{"formula": "KBaFe2(PO4)3 (P213, powder, langbeinite type, P-O(2), for P-O, 4.2 K)", "source": "experimental", "bond length [Å]": 1.53}
{"formula": "PaOBr3 (C2, shortest of four Pa-Br distances, for Pa-Br)", "source": "experimental", "bond length [Å]": 2.56}
{"formula": "K2SnCl4(H2O) (shortest bond at three-coordinate Sn(II), for Sn-Cl)", "source": "experimental", "bond length [Å]": 2.55}
{"formula": "Ce6O4(OH)4(SO4)6 (I4/m, mean distance in sulfate groups, for S-O)", "source": "experimental", "bond length [Å]": 1.44}
{"formula": "Ca5(CrO4)3OH (apatite, Cr(V), tetrahedral, for Cr-O)", "source": "experimental", "bond length [Å]": 1.66}
{"formula": "SrSbF5 (Pbcm, shortest of 10-coordinate Sr, for Sr-F)", "source": "experimental", "bond length [Å]": 2.494}
{"formula": "Fe2SnS4 (I41/a, distorted inverse spinel, tetrahedral Fe site, for Fe-S)", "source": "experimental", "bond length [Å]": 2.34}
{"formula": "CoAsS (for Co-As)", "source": "experimental", "bond length [Å]": 2.4}
{"formula": "AuCd3 (P63cm, Cu3P type, for Au-Cd)", "source": "experimental", "bond length [Å]": 2.75}
{"formula": "Sb2O3 (cubic, for Sb-O)", "source": "experimental", "bond length [Å]": 2}
{"formula": "NH4Br (NaCl type, higher-temperature form, for N-Br)", "source": "experimental", "bond length [Å]": 3.45}
{"formula": "MnSc2S4 (Fd-3m, spinel, for Mn-S)", "source": "experimental", "bond length [Å]": 2.43}
{"formula": "DyCo2Si2 (I4/mmm, ThCr2Si2 type, for Si-Si)", "source": "experimental", "bond length [Å]": 2.511}
{"formula": "La (fcc, for La-La)", "source": "experimental", "bond length [Å]": 3.73}
{"formula": "BaB8O13 (average over the Ba coordination shell, for Ba-O)", "source": "experimental", "bond length [Å]": 2.879}
{"formula": "Li3AlN2 (antifluorite-type, for Al-N)", "source": "experimental", "bond length [Å]": 1.85}
{"formula": "Al2SiO5 (Pnma, sillimanite, mean over SiO4 tetrahedron, for Si-O)", "source": "experimental", "bond length [Å]": 1.626}
{"formula": "Ta2C (P-3m1, powder, anti-CdI2 type, for Ta-C)", "source": "experimental", "bond length [Å]": 2.19}
{"formula": "XeF6 (Fm-3c, IV (cubic), apical F, hexamer, for Xe-F)", "source": "experimental", "bond length [Å]": 1.76}
{"formula": "RbHSO4 (I, O12-H1 donor bond, for O-H, 296 K)", "source": "experimental", "bond length [Å]": 0.99}
{"formula": "CsMnCl3 (R3m, CsMnCl3 I (rhombohedral, 9-layer), mean of twelve Cl neighbours, for Cs-Cl)", "source": "experimental", "bond length [Å]": 3.7}
{"formula": "CaSe (Fm-3m, rock-salt, for Ca-Se)", "source": "experimental", "bond length [Å]": 2.958}
{"formula": "DyNiC2 (Amm2, CeNiC2 type, for C-C)", "source": "experimental", "bond length [Å]": 1.37}
{"formula": "Cs2ZnBr4 (mean, 11-coordinated Cs site I, for Cs-Br)", "source": "experimental", "bond length [Å]": 4.02}
{"formula": "NaVO2 (short V-V distance, orbitally ordered phase, for V-V)", "source": "experimental", "bond length [Å]": 2.977}
{"formula": "Pt(NH3)2Cl2 (trans, mean metal-ammonia distance, for Pt-N)", "source": "experimental", "bond length [Å]": 2.05}
{"formula": "TlI (Pm-3m, CsCl type, for Tl-I)", "source": "experimental", "bond length [Å]": 3.62}
{"formula": "K2NbOF5 (halogen trans to O, for Nb-F)", "source": "experimental", "bond length [Å]": 2.06}
{"formula": "NaAlSi2O6 (C2/c, jadeite, mean in eightfold M2 polyhedron, for Na-O)", "source": "experimental", "bond length [Å]": 2.469}
{"formula": "LiNbO3 (ferroelectric, longer of two Li-O distances in octahedron, for Li-O, 297 K)", "source": "experimental", "bond length [Å]": 2.238}
{"formula": "HgCl(SCN) (orthorhombic, for Hg-Cl)", "source": "experimental", "bond length [Å]": 2.29}
{"formula": "Al3Zr4 (Al3Zr4 type (hP7), for Zr-Al)", "source": "experimental", "bond length [Å]": 3.03}